Laboratory data

compound, source, unit cell
TiAu (γ), measured, a = 3.254 Å
"NaFeO2 (P41212, powder, γ, 1273 K)", measured, "a = 5.621 Å, c = 7.365 Å"
MoPO5 (P4/n), measured, "a = 6.177 Å, c = 4.293 Å"
"Y3Ni13B2 (P6/mmm, 298 K)", measured, c = 10.886 Å
TeI (β), measured, "a = 15.383 Å, b = 4.182 Å, c = 11.999 Å"
"Cu3Mg2Si (P63/mmc, MgZn2 type (C14), low-temperature phase)", measured, "a = 5.014 Å, c = 7.889 Å"
Bi2Sr2CaCu2O8 (orthorhombic Bi-2212), measured, c = 30.874 Å
Na2Tl (oC48), measured, "a = 13.94 Å, b = 8.88 Å, c = 11.69 Å"
"Mg0.1Ni0.3Zn0.6Fe2O4 (Fd-3m, powder, spinel, 298 K)", measured, a = 8.405 Å
"Li0.5Ga0.5Rh2O4 (Fd-3m, spinel)", measured, a = 8.447 Å
"ZrCo2Zn20 (Fd-3m, powder)", measured, a = 13.913 Å
"Cd (P63/mmc, hcp)", measured, "a = 2.978 Å, c = 5.617 Å"